Measured properties

formula, source, Knoop hardness [GPa]
"TiC (1 kgf load, 1273 K)", experimental, 2.4
"Co (P63/mmc, hcp, minimum over indenter orientations and crystal faces)", experimental, 1.8
Cu3Au (disordered), experimental, 0.9
"SiC (ceramic, 2000 g load, mixed 4H/6H, powder with 0.6 wt% O)", experimental, 21
"Si3N4 (ceramic, β, hot-pressed, MgO additive, minor oxynitride and WC inclusions)", experimental, 18
"C (Fd-3m, (001) face, diamond, type II, along [110], 298 K)", experimental, 91
"LiTaO3 ((0001) face, long edge of indenter along [11-20], along [11-20], 298 K)", experimental, 7.8
"C (Fd-3m, (001) face, diamond, Type I, along [100])", experimental, 96
ThO2 (cubic), experimental, 6.4
"SiC (ceramic, α, load 0.98 N, pressureless sintered, 3.10 g/cm3)", experimental, 24
"Al6Si2O13 (ceramic, mullite, grain-growth annealed (M-75), load 0.98 N)", experimental, 13
"SiC (ceramic, hot pressed 2100 C with 1.25 wt% AlN additive, mostly 6H)", experimental, 20